PbCrO3 (cubic perovskite) by measurement -> magnetic order antiferromagnetic
YFe2 (cubic Laves) by measurement -> magnetic order ferromagnetic
Ce2Co7B3 (metamagnetic, below 3 T) by measurement -> magnetic order antiferromagnetic
GdCuAl (Fe2P type) by measurement -> magnetic order ferromagnetic
Fe2O3 (α, weak parasitic ferromagnetism from spin canting) by measurement -> magnetic order antiferromagnetic
Y(Co0.83Al0.17)2 (Laves phase) by measurement -> magnetic order ferromagnetic
Tb2O2SO4 (orthorhombic) by measurement -> magnetic order antiferromagnetic
Sr2YRuO6 by measurement -> magnetic order antiferromagnetic
GdOs2 by measurement -> magnetic order ferromagnetic
CsCoF3 (R-3m) by measurement -> magnetic order antiferromagnetic
Pd0.97Ni0.03 by measurement -> magnetic order ferromagnetic
Fe2O3 (α, rhombohedral, canted sublattices) by measurement -> magnetic order antiferromagnetic
KNiF3 (Pm-3m, cubic perovskite, G-type) by measurement -> magnetic order antiferromagnetic
NdFe2Ge2 by measurement -> magnetic order antiferromagnetic
Ho2TiMnO7 (Fd-3m, cubic pyrochlore) by measurement -> magnetic order ferromagnetic
Er (ferromagnetic spiral, net moment along c) by measurement -> magnetic order ferromagnetic
Er0.86Gd0.14Al2 (Fd-3m, MgCu2 type Laves) by measurement -> magnetic order ferromagnetic
PrOs2 (Laves phase) by measurement -> magnetic order ferromagnetic
Fe2O3 (ζ) by measurement -> magnetic order antiferromagnetic
Pr0.5Ca0.5MnO3 (CE-type, charge and orbital ordered, zero field) by measurement -> magnetic order antiferromagnetic
LaMnO3.1 (polycrystal, cation-deficient) by measurement -> magnetic order ferromagnetic
Mn3NiN (antiperovskite, noncollinear) by measurement -> magnetic order antiferromagnetic
MnGa2S4 (C2/c, alpha, monoclinic) by measurement -> magnetic order antiferromagnetic
Bi2NiMnO6 (double perovskite, bulk, high-pressure phase) by measurement -> magnetic order ferromagnetic